Values from experiment

According to lab measurements, Cd (P63/mmc, hcp, for Cd) has an activation energy of diffusion of 82 kJ/mol. In the laboratory, Cu2O (oxygen pressure 0.1 Torr, for O, 1323 to 1393 K) shows an activation energy of diffusion of 165 kJ/mol. In the laboratory, Fe2O3 (R-3c, hematite, nominally dry, for O) shows an activation energy of diffusion of 405 kJ/mol. In the laboratory, Ni (second term of two-exponential fit, for Ni, 815 to 1670 K) shows an activation energy of diffusion of 357 kJ/mol. In the laboratory, TiO2 (P42/mnm, rutile, 4He, natural sample, for He) shows an activation energy of diffusion of 203 kJ/mol. In the laboratory, Ni (interstitial solute, for H) shows an activation energy of diffusion of 41.2 kJ/mol. According to lab measurements, Cu (for Cr, 1073 to 1343 K) has an activation energy of diffusion of 224 kJ/mol. In the laboratory, Ag0.83Au0.17 (110mAg tracer, for Ag, 908 to 1225 K) shows an activation energy of diffusion of 184.4 kJ/mol. In the laboratory, W (for O) shows an activation energy of diffusion of 100 kJ/mol. In the laboratory, Ti (polycrystal, β, first term (Q1) of two-exponential fit, for Mo, 1173 to 1923 K) shows an activation energy of diffusion of 305.6 kJ/mol. In the laboratory, Zr (α, N composition range varies with temperature, for N, 923 to 1123 K) shows an activation energy of diffusion of 226.5 kJ/mol. In the laboratory, Fe (α, volume diffusion, for Co, 973 to 1123 K) shows an activation energy of diffusion of 225.9 kJ/mol. According to lab measurements, Mo0.2Ni0.8 (polycrystal, for Ni, 1223 to 1573 K) has an activation energy of diffusion of 204.3 kJ/mol. According to lab measurements, Fe (polycrystal, for Fe, 1223 to 1473 K) has an activation energy of diffusion of 278.7 kJ/mol. In the laboratory, Fe0.9345Si0.0655 (polycrystal, for Fe, 1073 to 1373 K) shows an activation energy of diffusion of 242 kJ/mol. In the laboratory, Mg2SiO4 (forsterite, in O2, for O, 1745 to 2007 K) shows an activation energy of diffusion of 416 kJ/mol.